Values from experiment

When GdBiTe3 (R-3m, Bi2Te2S type) is measured, the unit cell is a = 4.16 Å, c = 31.2 Å. When ZrO2 (tetragonal, high-temperature phase) is measured, the unit cell is a = 5.074 Å, c = 5.16 Å. Researchers measured SmOs4P12 (Im-3, skutterudite) and found that its unit cell is a = 8.073 Å. When Na2Be2O3 (triclinic) is measured, the unit cell is a = 6.32 Å, b = 8.53 Å, c = 2.71 Å. When WC0.468 (P-31m, ε-W2C, trigonal, composition from chemical analysis) is measured, the unit cell is a = 5.194 Å, c = 4.721 Å. Researchers measured ZnGeN2 (monoclinic, wurtzite-derived, 298 K) and found that its unit cell is a = 3.167 Å, b = 5.194 Å, c = 3.167 Å. When KMnF4(H2O) (C2/c setting, 298 K) is measured, the unit cell is b = 6.214 Å. When V6O13 (monoclinic) is measured, the unit cell is a = 10.06 Å, b = 3.711 Å, c = 11.963 Å. When K2Ca5(SO4)6(H2O) (goergeyite) is measured, the unit cell is a = 17.51 Å, b = 6.822 Å, c = 18.21 Å. When Y3Al5O12 (Ia-3d, garnet, Nd-doped, about 1 at.%) is measured, the unit cell is a = 12.002 Å. When CsZnYTe3 (orthorhombic, 153 K) is measured, the unit cell is a = 4.386 Å, b = 16.712 Å, c = 11.61 Å. When Si0.206V0.794 (Pm-3n, A15) is measured, the unit cell is a = 4.729 Å. Researchers measured Th2Ca3(SiO4)3O (P63/m, powder, oxybritholite thorium analogue) and found that its unit cell is a = 9.502 Å, c = 6.983 Å. When Hf (β, cI2, phase stable above 1995 C) is measured, the unit cell is a = 3.61 Å. Researchers measured Ta3O7F (orthorhombic) and found that its unit cell is a = 6.478 Å. Researchers measured VSe2 (P-3m1, 1T) and found that its unit cell is a = 3.35 Å, c = 6.12 Å. When MnAu (tetragonally distorted CsCl type) is measured, the unit cell is a = 3.27 Å. Researchers measured Na3PaO4 (tetragonal) and found that its unit cell is a = 6.865 Å, c = 9.598 Å. When Se (P3121, γ) is measured, the unit cell is a = 4.36 Å, c = 4.96 Å. Researchers measured Fe (α, bcc) and found that its unit cell is a = 2.87 Å. When Sc3OF7 (hexagonal, synthesised at high pressure) is measured, the unit cell is a = 11.59 Å, c = 8.08 Å. When TaSe2 (hexagonal) is measured, the unit cell is a = 3.43 Å, c = 12.74 Å. When GdSi2 (orthorhombic, LaSi2 type) is measured, the unit cell is a = 4.09 Å, b = 4.01 Å, c = 13.43 Å. When LiBr (fcc, extrapolated from room temperature to static limit, zero-point motion removed, 0 K) is measured, the unit cell is a = 5.42 Å. When ScCuS2 (trigonal) is measured, the unit cell is a = 3.733 Å, c = 6.098 Å. When ZrTe3 (monoclinic) is measured, the unit cell is a = 5.864 Å, b = 3.918 Å, c = 10.09 Å. When CaZn2 (body-centred orthorhombic) is measured, the unit cell is a = 4.591 Å, b = 7.337 Å, c = 7.667 Å. Researchers measured Pb5(PO4)3F (apatite) and found that its unit cell is c = 7.3 Å. When Ce (Fm-3m, β (fcc), electrolytically prepared) is measured, the unit cell is a = 5.12 Å. Researchers measured Tb (P63/mmc, hcp, along a) and found that its unit cell is a = 3.606 Å. When Bi2S3 (Sb2S3 type) is measured, the unit cell is a = 11.305 Å, b = 3.981 Å. When AlCuDy (P-62m, ZrNiAl type) is measured, the unit cell is a = 7.015 Å, c = 4.024 Å.